By experiment, one obtains for Cu (solid at the melting point, 1358 K) a thermal conductivity of 330 W/(m K).
By experiment, one obtains for Bi (R-3m, rhombohedral, along c, 298 K) a thermal conductivity of 6.1 W/(m K).
Measurements on Mg2Al4Si5O18 (ceramic, cordierite, 298 K) yield a thermal conductivity of 4.3 W/(m K).
Measurements on Bi2Te3 (300 K) yield a thermal conductivity of 2 W/(m K).
By experiment, one obtains for Ru (close-packed hexagonal) a thermal conductivity of 105 W/(m K).
Measurements on Cu0.951Zn0.049 (polycrystal, α (fcc), nominal composition, converted from wt% Zn) yield a thermal conductivity of 243 W/(m K).
Measurements on ZrSiO4 (zircon, 373 K) yield a thermal conductivity of 6.1 W/(m K).
Measurements on SiO2 (amorphous, transparent silica glass, 190 K) yield a thermal conductivity of 1.1 W/(m K).
By experiment, one obtains for As2S3 (amorphous, glass) a thermal conductivity of 0.17 W/(m K).
By experiment, one obtains for Mo (highest-purity specimen, 600 K) a thermal conductivity of 126 W/(m K).
By experiment, one obtains for MnSi1.73 (1100 K) a thermal conductivity of 6 W/(m K).
By experiment, one obtains for Al2O3 (sapphire, 298 K) a thermal conductivity of 46 W/(m K).